Experimental results

Task: give the experimental result for Ar (solid, melting or triple point, at own vapour pressure).
Answer: melting point -189.37 °C

Task: give the experimental result for HIO3.
Answer: melting point 110 °C

Q: What melting point has been measured for Mg5Gd?
A: 640 °C.

Q: What melting point has been measured for MnSi (P213, FeSi type)?
A: 1280 °C.

Q: What melting point has been measured for FeNd(BO2)6?
A: 1092 °C.

Q: What melting point has been measured for Mg2Sn (Fm-3m, anti-CaF2 type)?
A: 773 °C.

Task: give the experimental result for UN (fcc).
Answer: melting point 2800 °C

Q: What melting point has been measured for Tl4SnS4 (monoclinic, congruent)?
A: 450 °C.

Q: What melting point has been measured for Nb2C?
A: 3090 °C.

Q: What melting point has been measured for ZrC (congruent)?
A: 3530 °C.

Task: give the experimental result for Li2BeF4 (willemite type, approximate value).
Answer: melting point 470 °C

Q: What melting point has been measured for TiSi2 (rhombic)?
A: 1470 °C.

Task: give the experimental result for Re.
Answer: melting point 3137 °C

Q: What melting point has been measured for Ba3(VO4)2 (R-3m)?
A: 1560 °C.

Q: What melting point has been measured for Ti3O?
A: 1940 °C.

Task: give the experimental result for W2C.
Answer: melting point 2700 °C